- LiF (Fm-3m, rocksalt): Schottky defect formation energy (measured) 2.2 eV
- CsI (Pm-3m, CsCl type): Schottky defect formation energy (measured) 2.1 eV
- CdS (neutral vacancy pair): Schottky defect formation energy (measured) 5.6 eV
- RbN3: Schottky defect formation energy (measured) 1.7 eV
- KF (673 to 1063 K): Schottky defect formation energy (measured) 2.6 eV